Reported measurements

| compound | unit cell, experimental |
|---|---|
| RuSb2 (loellingite, 298 K) | b = 6.674 Å |
| ErH3 (hexagonal, H/M 2.9-3.0) | c = 6.526 Å |
| SmNi2B2C (I4/mmm, 298 K) | c = 10.27 Å |
| Pb(VO)2(PO4)2(H2O)4 (β) | a = 6.377 Å, b = 6.384 Å, c = 25.357 Å |
| Fe10.8Ni (Im-3m, bcc (kamacite), natural iron meteorite matrix) | a = 2.871 Å |
| NiFe2O4 (Fd-3m, spinel, 298 K) | a = 8.34 Å |
| Au2Bi (Fd-3m, C15 (Cu2Mg type)) | a = 7.96 Å |
| La4Os6O19 (I23, La4Re6O19 type) | a = 9.05 Å |
| ScFe0.30Al1.70 (P63/mmc, MgZn2 type) | a = 5.301 Å, c = 8.587 Å |
| Ag2Se (cubic) | a = 5 Å |
| In2Zn2O5 (P63/mmc, (1,2)-type) | a = 3.376 Å, c = 23.15 Å |
| Pu3Co (orthorhombic) | a = 3.475 Å, b = 10.976 Å, c = 9.22 Å |
| As2O5 (P4122, high-temperature tetragonal) | a = 8.577 Å, c = 4.637 Å |
| Na8Ge4Te10 (triclinic) | a = 10.701 Å, b = 9.639 Å, c = 7.932 Å |
| UBN (orthorhombic) | a = 3.585 Å, b = 11.827 Å, c = 3.325 Å |
| SnTe (cubic, 298 K) | a = 6.327 Å |